Reported measurements

As measured, Si (intrinsic, for P) is found to have a diffusion prefactor D0 of 0.6 cm²/s.
As measured, Cd (single crystals and polycrystals, for Cd, 473 to 558 K) is found to have a diffusion prefactor D0 of 0.14 cm²/s.
As measured, Al (polycrystal, for Ag, 673 to 903 K) is found to have a diffusion prefactor D0 of 0.21 cm²/s.
UN (Fm-3m, polycrystal, rock-salt, nitrogen-rich UN(1+δ), for U, 1693 to 2103 K) was studied experimentally, and its diffusion prefactor D0 equals 0.075 cm²/s.